Measured properties

Task: give the experimental result for HAl(UO2)4(PO4)4(H2O)40 (uranospathite, tetragonal).
Answer: unit cell a = 7 Å, c = 30.02 Å